{"formula": "La0.6Sr0.4Fe0.3Mn0.7O3 (R-3c, polycrystal, rhombohedral perovskite)", "source": "experimental", "magnetic order": "antiferromagnetic"}
{"formula": "GdRhPb (P-62m, ZrNiAl type)", "source": "experimental", "magnetic order": "antiferromagnetic"}
{"formula": "Cr10Fe40Co10Ni40 (fcc, arc melted)", "source": "experimental", "magnetic order": "ferromagnetic"}
{"formula": "Zn0.95V0.05O (P63mc, film, wurtzite, grown at 650 C)", "source": "experimental", "magnetic order": "ferromagnetic"}
{"formula": "Fe3O4 (inverse spinel, magnetite)", "source": "experimental", "magnetic order": "ferrimagnetic"}
{"formula": "Tb (below 220 K; helical from 220 to 230 K)", "source": "experimental", "magnetic order": "ferromagnetic"}
{"formula": "Er (below 20 K, c-axis ferromagnetic component with helical in-plane component)", "source": "experimental", "magnetic order": "ferromagnetic"}
{"formula": "ErNiGe (Pnma, TiNiSi type)", "source": "experimental", "magnetic order": "antiferromagnetic"}
{"formula": "CoBr2(H2O)2 (4.2 K)", "source": "experimental", "magnetic order": "antiferromagnetic"}
{"formula": "CeAl0.9Si1.1", "source": "experimental", "magnetic order": "ferromagnetic"}
{"formula": "Mn3PdN (perovskite)", "source": "experimental", "magnetic order": "antiferromagnetic"}
{"formula": "Nd (Fm-3m, fcc, metastable, quenched)", "source": "experimental", "magnetic order": "ferromagnetic"}
{"formula": "NaNiO2 (monoclinic, A-type, ferromagnetic layers coupled antiparallel)", "source": "experimental", "magnetic order": "antiferromagnetic"}
{"formula": "Fe2O3 (γ (cubic))", "source": "experimental", "magnetic order": "ferrimagnetic"}
{"formula": "Ba2Cu3O4Cl2", "source": "experimental", "magnetic order": "antiferromagnetic"}
{"formula": "FeO(OH) (Pnma, goethite, with weak ferromagnetism)", "source": "experimental", "magnetic order": "antiferromagnetic"}